InSn has a band gap of 0 eV. It is a metal.

HfNi2Sn has a band gap of 0 eV. It is a metal.